Laboratory data

| compound | electron mobility [cm²/(V s)], experimental |
|---|---|
| MgIn2O4 (Fd-3m, film, 2.1e+21 carriers per cm³, spinel, degenerate n-type, oxygen-deficient epitaxial film with many defects, Hall, 298 K) | 14 |
| MnO (Hall, 1273 K) | 11 |